{"formula": "ZrI4 (β, shortest of the inequivalent bonds, for Zr-I)", "source": "lab-measured", "bond length [Å]": 2.694}